[experimental] YVO3 (GdFeO3 type, staggered spin order): magnetic order = antiferromagnetic
[experimental] NpRh2Sn (Pnma, polycrystal, Fe3C type, 8% Np/Rh antisite disorder, as-cast): magnetic order = antiferromagnetic
[experimental] UBi: magnetic order = antiferromagnetic
[experimental] MnN (powder, θ, tetragonally distorted rocksalt, collinear AF-I type): magnetic order = antiferromagnetic
[experimental] MnSe (atomically ordered): magnetic order = antiferromagnetic
[experimental] SmCo4BH: magnetic order = ferromagnetic
[experimental] LaSrMnO4: magnetic order = antiferromagnetic
[experimental] Cr2As (P4/nmm, Cu2Sb type): magnetic order = antiferromagnetic